Reported measurements

- AlN (ceramic, hot-pressed): thermal conductivity (experimental) 2 W/(cm K)
- ZnSe (lattice part, 300 K): thermal conductivity (experimental) 0.19 W/(cm K)
- Zr (commercial purity, 298 K): thermal conductivity (experimental) 0.2 W/(cm K)
- Pb (373.2 K): thermal conductivity (experimental) 0.344 W/(cm K)
- Cu (polycrystal, 173 K): thermal conductivity (experimental) 4.35 W/(cm K)
- BeO (P63mc, wurtzite, 298 K): thermal conductivity (experimental) 3.7 W/(cm K)
- Y2O3 (doped with 1.05 wt% Nd2O3, 196 K): thermal conductivity (experimental) 0.198 W/(cm K)
- KH2AsO4 (below Curie temperature, along c, 72.3 K): thermal conductivity (experimental) 0.0548 W/(cm K)
- KBr0.49Cl0.51 (13.61 K): thermal conductivity (experimental) 0.133 W/(cm K)
- Ag (500 K): thermal conductivity (experimental) 4.12 W/(cm K)
- Zr (1000 K): thermal conductivity (experimental) 0.216 W/(cm K)
- Gd3Sc2Ga3O12 (garnet, Nd-doped, 2e20 cm-3): thermal conductivity (experimental) 0.07 W/(cm K)